{"formula": "BiI3 (BiI3 type, for Bi-I)", "source": "measured", "bond length [Å]": 3.1}